Values from experiment

TlNO3 (orthorhombic) | measured | unit cell b = 12.295 Å
V2O5 (orthorhombic, axis setting with b = 4.37 A, 300 K) | measured | unit cell a = 11.51 Å, b = 4.37 Å, c = 3.565 Å
YFe2Co8Si2 (I4/mmm, ThMn12 type) | measured | unit cell a = 8.328 Å, c = 4.665 Å
CsICl2 (F5_1) | measured | unit cell a = 6.33 Å, c = 12.21 Å
DyMnO3 (orthorhombic) | measured | unit cell a = 5.279 Å, b = 5.843 Å, c = 7.378 Å
YS | measured | unit cell a = 5.49 Å
KTh2(PO4)3 (monoclinic) | measured | unit cell a = 17.57 Å, b = 6.86 Å, c = 8.14 Å
V0.9Nb0.1C | measured | unit cell a = 4.187 Å
H0.09WO3 (orthorhombic) | measured | unit cell a = 7.247 Å, b = 7.502 Å, c = 3.844 Å
Ni2PSn (Ni2PSn type, annealed at 700 °C, in Ni-P-Sn multiphase sample) | measured | unit cell c = 5.088 Å
GdAl3 (P63/mmc, Mg3Cd type) | measured | unit cell a = 6.32 Å, c = 4.592 Å
Br (Cl type, oC8, solid, low temperature) | measured | unit cell a = 6.68 Å, b = 4.49 Å, c = 8.74 Å
SnSO4 | measured | unit cell a = 8.799 Å, b = 5.319 Å, c = 7.115 Å
Cu2ZnSiSe4 (orthorhombic) | measured | unit cell a = 7.826 Å
Ni0.5Mg0.5Al2O4 (Fd-3m, powder, spinel, quenched from 1673 K, 294 K) | measured | unit cell a = 8.066 Å
CdLi3 (fcc) | measured | unit cell a = 4.25 Å
K2PtBr6 (Fm-3m, powder, K2PtCl6 type, cubic) | measured | unit cell a = 10.27 Å
MoC (P63/mmc, γ', TiP type, probably stabilised by oxygen or other impurities) | measured | unit cell a = 2.932 Å, c = 10.97 Å
H0.12WO3 (monoclinic) | measured | unit cell a = 3.729 Å, c = 3.716 Å
Sr2GaMnO5 (brownmillerite, Icmm setting) | measured | unit cell a = 5.489 Å, b = 16.226 Å, c = 5.354 Å
Cs2NaTbBr6 (Fm-3m, elpasolite (cubic K2NaAlF6 type)) | measured | unit cell a = 11.334 Å
Ti(H2PO4)(PO4)(H2O)2 (monoclinic) | measured | unit cell a = 5.181 Å, b = 6.347 Å, c = 11.881 Å
Pb3Te(Zn2Ge)Ge2O14 (trigonal) | measured | unit cell a = 8.519 Å, c = 5.123 Å
CuTaV (Fd-3m, C15 Cu2Mg type) | measured | unit cell a = 7.115 Å